{"formula": "PbCuAsS3 (at 546 nm, seligmannite, natural mineral, As partly replaced by Sb, greatest principal value)", "source": "measured", "reflectance [%]": 32.8}
{"formula": "Ag (at 500 nm)", "source": "measured", "reflectance [%]": 98}
{"formula": "AlN (at 13300 nm, reststrahlen peak maximum, 298 K)", "source": "measured", "reflectance [%]": 94}
{"formula": "NiTeSe (P-3m1, at 700 nm, kitkaite, R2, higher of the anisotropic pair)", "source": "measured", "reflectance [%]": 64.8}
{"formula": "CaWO4 (I41/a, at 589 nm, scheelite, in the basal plane)", "source": "measured", "reflectance [%]": 9.9}
{"formula": "CaTiSiO5 (at 370 nm, titanite, mean, unpolarised light, polished section)", "source": "measured", "reflectance [%]": 11.1}
{"formula": "Mg (at 10600 nm, listed for 9-11 um band)", "source": "measured", "reflectance [%]": 93}
{"formula": "Cd (at 5000 nm, polished, near-normal incidence)", "source": "measured", "reflectance [%]": 95.9}
{"formula": "Al2O3 (R-3c, at 589.3 nm, corundum)", "source": "measured", "reflectance [%]": 7.6}
{"formula": "CaTiSiO5 (at 625 nm, titanite, mean, unpolarised light, polished section)", "source": "measured", "reflectance [%]": 10.1}
{"formula": "W (at 10600 nm)", "source": "measured", "reflectance [%]": 98}
{"formula": "Cu5AgPbS4 (at 640 nm, furutobeite, R2 polarisation)", "source": "measured", "reflectance [%]": 36.3}